PrFeSi2 | measured | magnetic order ferromagnetic
FeAlO3 (Pna21, orthorhombic) | measured | magnetic order ferrimagnetic
CrGeTe3 (measured with Pt overlayer) | measured | magnetic order ferromagnetic